{"formula": "Nb0.23Zr0.77 (intrinsic diffusion coefficient, for Nb)", "source": "measured", "diffusion prefactor D0 [cm²/s]": 0.69}
{"formula": "Ti (beta, commercial-purity Ti, for Cr, 1198 to 1473 K)", "source": "measured", "diffusion prefactor D0 [cm²/s]": 0.005}
{"formula": "Cr0.110Fe0.554Ni0.336 (polycrystal, for Fe, 1286 to 1536 K)", "source": "measured", "diffusion prefactor D0 [cm²/s]": 3.75}
{"formula": "Nb (for Ni, 1223 to 1383 K)", "source": "measured", "diffusion prefactor D0 [cm²/s]": 0.035}
{"formula": "Cr (Im-3m, bcc, for C)", "source": "measured", "diffusion prefactor D0 [cm²/s]": 0.009}
{"formula": "Ge (6e+18 carriers per cm³, n-type, for Ge, 1023 to 1143 K)", "source": "measured", "diffusion prefactor D0 [cm²/s]": 0.13}
{"formula": "W (polycrystal, for C, 373 to 673 K)", "source": "measured", "diffusion prefactor D0 [cm²/s]": 0.00315}
{"formula": "Ge (for Ge, 1003 to 1189 K)", "source": "measured", "diffusion prefactor D0 [cm²/s]": 44}
{"formula": "Al (for Al)", "source": "measured", "diffusion prefactor D0 [cm²/s]": 1.3}
{"formula": "Ag0.523Zn0.477 (β, for Ag)", "source": "measured", "diffusion prefactor D0 [cm²/s]": 0.0045}
{"formula": "SrF2 (Fm-3m, fluorite type, for Sr, 1273 to 1473 K)", "source": "measured", "diffusion prefactor D0 [cm²/s]": 10900}
{"formula": "Na (Im-3m, polycrystal, bcc, for Na, 273 to 368 K)", "source": "measured", "diffusion prefactor D0 [cm²/s]": 0.242}
{"formula": "Cu (for Cu, 958 to 1335 K)", "source": "measured", "diffusion prefactor D0 [cm²/s]": 0.2}
{"formula": "Si (for O, 773 to 1673 K)", "source": "measured", "diffusion prefactor D0 [cm²/s]": 0.13}
{"formula": "Cd (P63/mmc, polycrystal, hcp, for Cd, 473 to 553 K)", "source": "measured", "diffusion prefactor D0 [cm²/s]": 0.08}
{"formula": "Fe (Fm-3m, fcc, for Mn)", "source": "measured", "diffusion prefactor D0 [cm²/s]": 0.35}
{"formula": "Ge (for Sb)", "source": "measured", "diffusion prefactor D0 [cm²/s]": 1.2}
{"formula": "Ru0.7W0.3 (interdiffusion, from highest temperatures, for Ru)", "source": "measured", "diffusion prefactor D0 [cm²/s]": 1.8e-05}
{"formula": "Fe (bcc, for C)", "source": "measured", "diffusion prefactor D0 [cm²/s]": 2.2}
{"formula": "Zn (for Zn)", "source": "measured", "diffusion prefactor D0 [cm²/s]": 0.13}
{"formula": "Mo0.852W0.148 (for W, 1773 to 2473 K)", "source": "measured", "diffusion prefactor D0 [cm²/s]": 2.4}
{"formula": "InSb (for Te, 630 to 770 K)", "source": "measured", "diffusion prefactor D0 [cm²/s]": 6.6e-05}
{"formula": "Fe (α, paramagnetic-state value, magnetic effect separated, for Co)", "source": "measured", "diffusion prefactor D0 [cm²/s]": 2.76}
{"formula": "Ti (alpha, for Cr, along c, 875 to 1123 K)", "source": "measured", "diffusion prefactor D0 [cm²/s]": 0.022}